Values from experiment

SiC (infrared Lorentz oscillator parameter) | lab-measured | zone-centre TO phonon 790 cm⁻¹
Hg0.8Cd0.2Te (zinc blende, CdTe-like mode, LO and TO not resolved, p-type, 77 K) | lab-measured | zone-centre TO phonon 156 cm⁻¹